- Li1.2Mn0.54Ni0.13Co0.13O2 (layered, 2p3/2, Mn4+, for Mn): core-level binding energy (measured) 642 eV
- Ge (Ge 3d, zero-valent bulk Ge, for Ge): core-level binding energy (measured) 29.8 eV
- CeO2 (O 1s, referenced to adventitious C 1s at 284.6 eV, for O): core-level binding energy (measured) 529.1 eV
- Au (4f7/2, conventional charge-reference value, for Au): core-level binding energy (measured) 84 eV
- GaF3(H2O)3 (Ga 3d, ionization energy corrected for charging, for Ga): core-level binding energy (measured) 26.8 eV
- MoO3 (1s, referenced to C 1s at 285.0 eV, for O): core-level binding energy (measured) 531.1 eV
- Fe (2p1/2, for Fe): core-level binding energy (measured) 720.65 eV
- Ti (2p1/2, for Ti): core-level binding energy (measured) 460.1 eV
- Rh (3d5/2, for Rh, 298 K): core-level binding energy (measured) 307.2 eV
- BiOCl (powder, tetragonal, 2p3/2, for Cl): core-level binding energy (measured) 197.8 eV
- Cu2ZnSnS4 (film, 2p1/2, for Cu): core-level binding energy (measured) 952.4 eV
- Ni (Ni 2p1/2, for Ni): core-level binding energy (measured) 870.7 eV
- CuFeO2 (polycrystal, delafossite, 2p3/2, for Cu, 298 K): core-level binding energy (measured) 932.5 eV
- KClO4 (2p3/2, for Cl): core-level binding energy (measured) 208.7 eV
- Pb (4d3/2, for Pb): core-level binding energy (measured) 434.1 eV
- NaNO3 (1s, for N): core-level binding energy (measured) 407.3 eV